Laboratory data

compound	standard entropy (experimental) [J/(mol K)]
Mg5Al2Si3O10(OH)8 (clinochlore, 298.15 K)	421
Mg (P63/mmc, hcp, 298.15 K)	32.54
PdO (298 K)	39.33
PuF6 (298 K)	223